Experimental results

Measurements on HgSe (F-43m, tiemannite, 298 K) yield a standard entropy of 101 J/(mol K).